Researchers measured Re (P63/mmc, hcp, 1073 K) and found that its Young's modulus is 372 GPa.
When Ta2Be17 (1644 K) is measured, the Young's modulus is 89.6 GPa.
When W (1273 K) is measured, the Young's modulus is 344.5 GPa.
Researchers measured Ca5(PO4)3(OH) (hydroxylapatite) and found that its Young's modulus is 100 GPa.
Researchers measured SiO2 (quartz, along c) and found that its Young's modulus is 101 GPa.
Researchers measured Cu (along [100]) and found that its Young's modulus is 65 GPa.
Researchers measured Si3N4 (ceramic, sintered, density 3.25 g/cm3, 293 K) and found that its Young's modulus is 280 GPa.
Researchers measured Al (polycrystal, cast) and found that its Young's modulus is 65.5 GPa.
When Sm2O3 (ceramic, extrapolated to zero porosity, 298 K) is measured, the Young's modulus is 163 GPa.
When Ni (Fm-3m, fcc) is measured, the Young's modulus is 208 GPa.
Researchers measured SiC (ceramic, hot pressed with 2% alumina, about 1% porosity, 298 K) and found that its Young's modulus is 445 GPa.
When Si3N4 (α, whisker, supplier's data) is measured, the Young's modulus is 385 GPa.
When La (low reliability) is measured, the Young's modulus is 38.4 GPa.
When Ag (along [110]) is measured, the Young's modulus is 82 GPa.
When Mg2Al4Si5O18 (ceramic, cordierite, hot pressed) is measured, the Young's modulus is 140 GPa.
Researchers measured Fe72Cr8P13C7 (amorphous) and found that its Young's modulus is 93.1 GPa.
Researchers measured H2O (ice) and found that its Young's modulus is 9.33 GPa.
Researchers measured ZrO2 (partially stabilised with 3 mol% Y2O3, 298 K) and found that its Young's modulus is 205 GPa.
Researchers measured BeO (ceramic, sintered, 3.5% porosity, 1473 K) and found that its Young's modulus is 124 GPa.
Researchers measured Ni76P24 (amorphous, electrodeposited, 298 K) and found that its Young's modulus is 95 GPa.
Researchers measured Fe (polycrystal) and found that its Young's modulus is 209.72 GPa.
When Zr (293 K) is measured, the Young's modulus is 95 GPa.
Researchers measured Ce (low reliability, 293 K) and found that its Young's modulus is 30 GPa.
When SiC (ceramic, sintered ceramic of density 3.1 g/cm3) is measured, the Young's modulus is 380 GPa.
When Ti0.978Nb0.022 (annealed 24 h at 900 C, water quenched, 298 K) is measured, the Young's modulus is 108 GPa.
When SiC (filament, along its axis) is measured, the Young's modulus is 560 GPa.
When Te (along c) is measured, the Young's modulus is 42.57 GPa.
Researchers measured SiO2 (amorphous, vitreous silica) and found that its Young's modulus is 72.9 GPa.
When SiC (α, whisker, along its axis) is measured, the Young's modulus is 482.3 GPa.
Researchers measured W (Im-3m, bcc, 298 K) and found that its Young's modulus is 402.7 GPa.
When ZrSiO4 (ceramic, 1273 K) is measured, the Young's modulus is 165 GPa.
When Fe (mean value) is measured, the Young's modulus is 210 GPa.